Laboratory data

compound, source, refractive index
"KCl (Fm-3m, at 1256 nm, sylvine, 291 K)", lab-measured, 1.5
"Tl2Co(SeO4)2(H2O)6 (at 589 nm, Tutton's salt, least principal value)", lab-measured, 1.6
"NH4Ga(SO4)2(H2O)12 (at 656 nm, alum, 288 to 294 K)", lab-measured, 1.5
"SiO2 (at 4200 nm, quartz, relative to air, in the basal plane, 291 K)", lab-measured, 1.5
"Be3Al2(SiO3)6 (at 589.3 nm, beryl, emerald, approximate, varies between samples, in the basal plane)", lab-measured, 1.6
"ZnSe (polycrystal, at 10600 nm, Intran 4)", lab-measured, 2.4
"Fe2(PO4)(SO4)(OH)(H2O)5 (at 589 nm, diadochite (destinezite), greatest principal value)", lab-measured, 1.7
"AgCN (at 589 nm, in the basal plane, 298 K)", lab-measured, 1.7
"Ca2B5O8(OH)2Cl (Cc, at 589 nm, hilgardite, greatest principal value)", lab-measured, 1.7
"SiO2 (at 630 nm, point group 32, along c)", lab-measured, 1.6
"Na2Al2Si3O10(H2O)2 (natrolite, red light, least principal value)", lab-measured, 1.5
"KAlSi2O6 (at 589 nm, leucite, typical of natural samples, mean index)", lab-measured, 1.5
"Na6Mg2(SO4)(CO3)4 (Fd-3, at 589 nm, tychite, artificial crystal)", lab-measured, 1.5
"NH4NO3 (at 3333 nm, solid)", lab-measured, 1.4
"Na3AlF6 (at 589 nm, cryolite, 293 K)", lab-measured, 1.3
"NaBe(CO3)(OH)(H2O)2 (P4/mcc, at 589 nm, niveolanite, in the basal plane)", lab-measured, 1.5
"CaBa(CO3)2 (at 589 nm, in the basal plane)", lab-measured, 1.7
"SiO2 (P222, at 589 nm, tridymite (low, orthorhombic), greatest principal value)", lab-measured, 1.5
"ZnFe2(OH)2(AsO4)2(H2O)4 (at 589 nm, least principal value)", lab-measured, 1.7
"Al2O3 (ruby, Cr-doped (ruby), along c)", lab-measured, 1.8
"TiO2 (amorphous, film, at 633 nm, sputtered, nearly stoichiometric, nitrogen traces)", lab-measured, 2.3
"S (at 589 nm, native sulfur, biaxial, middle principal value)", lab-measured, 2
"Ba0.5Sr0.5Nb2O6 (at 632.8 nm, along c, 298 K)", lab-measured, 2.3
"Na3KAl4Si4O16 (at 589 nm, nepheline, greatest principal value)", lab-measured, 1.5
"KAlSi3O8 (at 589 nm, adularia, natural, 90.5 mol% Or, 8.3% Ab, greatest principal value)", lab-measured, 1.5
"CaMg0.82Fe0.18(CO3)2 (R-3, at 535 nm, dolomite, in the basal plane)", lab-measured, 1.7
"NiTh(NO3)6(H2O)8 (at 589 nm, greatest principal value)", lab-measured, 1.5
"Ca4B6O8Cl(OH)9 (at 589 nm, solongoite, greatest principal value)", lab-measured, 1.5
"MgO (at 1529.52 nm, periclase, 296.45 K)", lab-measured, 1.7
"CaSO4(H2O)0.5 (at 589 nm, α-hemihydrate, least principal value)", lab-measured, 1.6
ZnSe (at 8000 nm), lab-measured, 2.4
"Ca5CO3(SiO4)2 (at 589 nm, α, least principal value)", lab-measured, 1.7